| Material | Band gap (eV) |
|---|---|
| USb2 | 0 |
| U6Ni | 0 |
| UIr3 | 0 |
| URh2Ge2 | 0 |
| URhGa | 0 |
| UPt4Au | 0 |